PSI3 | experimental | melting point 46 °C
Ag3AsS3 (proustite) | experimental | melting point 495 °C
TaN (hexagonal) | experimental | melting point 3093 °C
RbHfF5 | experimental | melting point 400 °C
GdScO3 (orthorhombic perovskite) | experimental | melting point 2130 °C
N2O3 (solid) | experimental | melting point -100.7 °C
Nb0.228V0.772 (solid solution, melting-point minimum) | experimental | melting point 1810 °C
CuGdPbS3 (incongruent) | experimental | melting point 1217 °C
MgGa2O4 (Fd-3m, spinel) | experimental | melting point 1930 °C
Tl3ScF6 | experimental | melting point 686 °C
TeI (α (triclinic)) | experimental | melting point 185 °C
Ca(NO3)2(H2O)3 (congruent melting of the hydrate) | experimental | melting point 51.1 °C
CrF4 | experimental | melting point 277 °C
Bi2.18Sr2CaCu2O8 (Bi-2212, incongruent, partial melting in air, oxygen content 8+delta) | experimental | melting point 890 °C
WC | experimental | melting point 2790 °C
Ni3Al (Pm-3m, L1_2) | experimental | melting point 1397 °C
I2Sb2F11 | experimental | melting point 127 °C
Sb2S3 (orthorhombic) | experimental | melting point 548 °C
NaNO3 | experimental | melting point 315 °C
LuI3 (R-3) | experimental | melting point 1050 °C
NbSi2 (hexagonal) | experimental | melting point 1930 °C
TiNi (shape-memory alloy) | experimental | melting point 1300 °C
CoSb3 (skutterudite, incongruent, peritectic decomposition, approximate) | experimental | melting point 873 °C
CaAl4O7 (α, monoclinic, approximate) | experimental | melting point 1765 °C
Al (99.5% purity) | experimental | melting point 659 °C
CsPu2Cl7 | experimental | melting point 616 °C
CoI2(H2O)6 | experimental | melting point 27 °C
NdS (cubic) | experimental | melting point 2200 °C
TiN (cubic) | experimental | melting point 2945 °C
Na2Mo2O7 | experimental | melting point 610 °C
Cs (bcc) | experimental | melting point 28.7 °C
LiNbO3 | experimental | melting point 1260 °C